Reported measurements

Experiments find that Na2SO4(H2O)10 (P21/c, mirabilite, 298.15 K) has a standard entropy of 141 cal/(mol K).
Experiments find that CuMoO4 (298 K) has a standard entropy of 32 cal/(mol K).